{"formula": "PbO (ceramic, bulk density 7.98 g/cm3, 422 K)", "source": "experimental", "thermal conductivity [W/(m K)]": 1.7}
{"formula": "Zn (77 K)", "source": "experimental", "thermal conductivity [W/(m K)]": 138}
{"formula": "Ni3Al (lattice part, electronic part subtracted, well annealed stoichiometric, 298 K)", "source": "experimental", "thermal conductivity [W/(m K)]": 7.5}
{"formula": "SiO2 (amorphous, fused silica, rough average value, 366.5 K)", "source": "experimental", "thermal conductivity [W/(m K)]": 1.4}